Measured properties

formula, source, Curie temperature [K]
"Gd3Fe5O12 (Ia-3d, garnet)", experimental, 560
"Fe3GeTe2 (bulk limit, approximate)", experimental, 180
"Er (to conical ferromagnetic, from antiferromagnetic phase)", experimental, 19.6
La0.65Ca0.35MnO3 (approximate), experimental, 230